Values from experiment

When InP is measured, the refractive index is 3.45.

Researchers measured Be4Si2O7(OH)2 (at 589 nm, bertrandite, greatest principal value) and found that its refractive index is 1.614.

Researchers measured (NH4)2MgH2(PO4)2(H2O)4 (at 589 nm, schertelite, greatest principal value) and found that its refractive index is 1.523.

When KAlSi3O8 (orthoclase, average index) is measured, the refractive index is 1.525.